Researchers measured K0.5Na0.5NbO3 (perovskite, approximate, tetragonal to cubic) and found that its ferroelectric Curie temperature is 400 °C. When Bi0.465Na0.465Ba0.07TiO3 (ceramic, 001-textured 89%, BNT-7BT template) is measured, the ferroelectric Curie temperature is 325 °C. When Sr2KNb5O15 is measured, the ferroelectric Curie temperature is 145 °C. Researchers measured PbTiO3 (ceramic) and found that its ferroelectric Curie temperature is 470 °C. Researchers measured BaTi0.9Zr0.1O3 (ceramic, permittivity maximum, diffuse transition) and found that its ferroelectric Curie temperature is 90 °C. When BaTiO3 (perovskite) is measured, the ferroelectric Curie temperature is 135 °C. Researchers measured Bi0.425Na0.425Ba0.15Ti0.97Mn0.01Nb0.02O3 (ceramic) and found that its ferroelectric Curie temperature is 260 °C. Researchers measured Ba2NaNb5O15 (P4bm, tetragonal tungsten bronze) and found that its ferroelectric Curie temperature is 560 °C. Researchers measured (K0.55Na0.45)0.965Li0.035Nb0.8Ta0.2O3 and found that its ferroelectric Curie temperature is 325 °C. When BaTiO3 (cubic to ferroelectric transition) is measured, the ferroelectric Curie temperature is 120 °C. Researchers measured LiTaO3 (R3c) and found that its ferroelectric Curie temperature is 665 °C. When BaTiO3 (bulk material) is measured, the ferroelectric Curie temperature is 130 °C.